composition	standard entropy (lab-measured) [J/(mol K)]
Mg2SiO4 (forsterite, 298 K)	95
Zr (hexagonal)	39
ZrCl3 (P-3m1, trigonal, 298 K)	146
AlCl3 (hexagonal layer lattice, 298 K)	110